Reported measurements

GaP (acceptor, for Mn) was studied experimentally, and its defect level above the valence band equals 0.4 eV. Ge (acceptor, 0/-, substitutional, for Ag) was studied experimentally, and its defect level above the valence band equals 0.116 eV. GaAs (deep acceptor, for Ni) was studied experimentally, and its defect level above the valence band equals 0.35 eV. GaN (acceptor, for C) was studied experimentally, and its defect level above the valence band equals 0.89 eV. SiC (P63mc, 4H, acceptor, for B) was studied experimentally, and its defect level above the valence band equals 0.628 eV. Si (donor, atomic configuration uncertain, for Ag) was studied experimentally, and its defect level above the valence band equals 0.33 eV. GaAs (acceptor, Ga-rich, tentative assignment, for Ga antisite on As site) was studied experimentally, and its defect level above the valence band equals 0.078 eV. GaN (P63mc, wurtzite, acceptor, for Mg) was studied experimentally, and its defect level above the valence band equals 0.25 eV.